When Cu3Al (cubic, CaF2-related) is measured, the unit cell is a = 5.84 Å.
Researchers measured LiCu0.5Ti1.5O4 (Fd-3m, spinel) and found that its unit cell is a = 8.39 Å.
When Mn2Ti4O (Fd-3m, Fe3W3C type (eta-carbide)) is measured, the unit cell is a = 11.28 Å.
Researchers measured Ca3Si2O7 (powder, doped with 0.015 Eu2+, 298 K) and found that its unit cell is a = 10.578 Å, b = 8.903 Å, c = 7.874 Å.
Researchers measured Ba(Ni0.33Nb0.67)O3 (perovskite) and found that its unit cell is a = 4.074 Å.
When (Na(H2O)5)0.25MoO3 (powder, orthorhombic, Ammm setting) is measured, the unit cell is a = 3.884 Å, b = 22.618 Å, c = 3.751 Å.
Researchers measured Ba2SnO4 (I4/mmm, K2MgF4 type) and found that its unit cell is a = 4.14 Å, c = 13.295 Å.
When Ca2FeB2Si2O10 (homilite) is measured, the unit cell is a = 9.786 Å, b = 7.621 Å, c = 4.776 Å.
Researchers measured ZnO (P63mc, film, wurtzite, doped with about 2.7 at.% Tb, sputtered, annealed at 900 C in Ar) and found that its unit cell is a = 3.25 Å.
Researchers measured Bi2Sr2Nb2.5Fe0.5O12 (I4/mmm) and found that its unit cell is a = 3.91 Å.
When CaCO3 (aragonite) is measured, the unit cell is b = 7.968 Å.
When (Co0.31Fe0.69)19.2Y2 (R-3m, powder, Th2Zn17 type, 293 K) is measured, the unit cell is a = 8.473 Å, c = 12.501 Å.
When Cu2Pb2Si5O14(H2O)14 (powder, luddenite) is measured, the unit cell is a = 7.85 Å, b = 20.06 Å, c = 14.72 Å.
Researchers measured Mn2GeS4 (orthorhombic) and found that its unit cell is c = 6.034 Å.
When RbTiOAsO4 is measured, the unit cell is b = 6.678 Å.
Researchers measured Cs2MnBrCl3 (I4/mmm, powder, K2NiF4 type) and found that its unit cell is a = 5.109 Å, c = 17.25 Å.
When FePSe3 (R-3, 154 K) is measured, the unit cell is a = 6.273 Å, c = 19.812 Å.
Researchers measured CaSO4(H2O)2 (gypsum, A2/a setting) and found that its unit cell is a = 5.68 Å, b = 15.18 Å, c = 6.29 Å.
Researchers measured GeSe0.6Te0.4 (cubic, 900 K) and found that its unit cell is a = 5.85 Å.
Researchers measured Ne (Fm-3m, fcc) and found that its unit cell is a = 4.462 Å.
When MnFe2(PO4)2(OH)2(H2O)6 (strunzite) is measured, the unit cell is a = 10.228 Å, b = 9.837 Å, c = 7.284 Å.
Researchers measured Ni3(AsO4)2(H2O)8 and found that its unit cell is a = 10.015 Å, b = 13.284 Å, c = 4.698 Å.
When Mg2Ni (P6222, Mg2Ni type) is measured, the unit cell is a = 5.207 Å, c = 13.254 Å.
Researchers measured Mg10Si3O14(OH)4 (superhydrous phase B, 300 K) and found that its unit cell is a = 5.107 Å.
When CeRu4Sb12 (Im-3, filled skutterudite) is measured, the unit cell is a = 9.266 Å.
When Cr (I-43m, γ (A12), electrolytic) is measured, the unit cell is a = 8.72 Å.
Researchers measured U (β, 993 K) and found that its unit cell is a = 10.759 Å, c = 5.656 Å.
When Sr6Co5O15 (R32) is measured, the unit cell is a = 9.504 Å, c = 12.397 Å.
Researchers measured Ca2Co2O5 (brownmillerite) and found that its unit cell is a = 5.304 Å, b = 14.752 Å, c = 10.988 Å.
When MgSiO3 (low clinoenstatite, 300 K) is measured, the unit cell is a = 9.61 Å, b = 8.81 Å, c = 5.17 Å.
Researchers measured Na2Fe5Si8O22(OH)2 (riebeckite, 298 K) and found that its unit cell is a = 9.729 Å, b = 18.065 Å, c = 5.334 Å.
Researchers measured Cu2MnSiS4 (wurtz-stannite, 300 K) and found that its unit cell is a = 7.533 Å, b = 6.435 Å.